Laboratory data

composition & method & heat capacity [J/(mol K)] \\
\hline
SrBr2 (298 K) & experiment & 75.3 \\
S (rhombic, 273 to 327 K) & experiment & 23.18 \\
C (polycrystal, diamond, 323 K) & experiment & 7 \\
Ag (average specific heat) & experiment & 25.9 \\
Na0.46Ca0.54Al1.54Si2.46O8 (plagioclase, 273 K) & experiment & 190 \\
Fe (298 K) & experiment & 25.09 \\
Dy (298 K) & experiment & 27.7 \\
CaF2 & experiment & 67.2 \\
S (orthorhombic (yellow)) & experiment & 23.5 \\
Ca3Ti2O7 (300 K) & experiment & 239.5 \\
SiO2 (amorphous, fused quartz) & experiment & 45 \\
U (298 K) & experiment & 27.665 \\
Al2O3 (sapphire, 298 K) & experiment & 71.5 \\
RuSe2 (Pa-3, pyrite type, 298 K) & experiment & 72.2 \\
Ti (mean over 0-100 C, 273 to 373 K) & experiment & 25.3 \\
LiMn2O4 (298 K) & experiment & 114 \\
C & experiment & 8.44 \\
La (double hexagonal close packed) & experiment & 27.1 \\
Pb (mean over temperature range, 293 to 373 K) & experiment & 26.9 \\
Si (cubic, 300 K) & experiment & 19.7 \\
(NH4)2SO4 (mean over the temperature range, 286 to 318 K) & experiment & 194 \\
Na (293 K) & experiment & 26.7 \\
Zn (polycrystal, pure, soft, cast, 296 K) & experiment & 25 \\
KMnO4 (298 K) & experiment & 118 \\
CsCrCl3 (298 K) & experiment & 127.9 \\
Cs2O (298 K) & experiment & 75.98 \\
ZrN (298.15 K) & experiment & 40.46 \\
Ta & experiment & 25.93 \\
V (Im-3m, bcc, mean over 0-100 C, 273 to 373 K) & experiment & 25.4 \\
TaC0.84 (ordered carbon vacancies, 300 K) & experiment & 35.51 \\
Mo & experiment & 24.1 \\
Sb (mean over 0-100 C, 273 to 373 K) & experiment & 25.4 \\